Laboratory data

According to lab measurements, Mg (polycrystal, extruded) has a linear thermal expansion coefficient of 26.1 10⁻⁶/K.
In the laboratory, NaF (573 K) shows a linear thermal expansion coefficient of 38.3 10⁻⁶/K.